In the laboratory, KI (Fm-3m, B1) shows a melting point of 685 °C.

According to lab measurements, Zr (commercial purity) has a melting point of 1860 °C.

In the laboratory, SO2(NH2)2 shows a melting point of 92 °C.

According to lab measurements, Ce5Ga3 (incongruent) has a melting point of 830 °C.

According to lab measurements, RbVO3 has a melting point of 560 °C.

In the laboratory, DyBr3 (R-3, FeCl3 type) shows a melting point of 879 °C.

In the laboratory, B4C shows a melting point of 2450 °C.

In the laboratory, CsHg4 shows a melting point of 164 °C.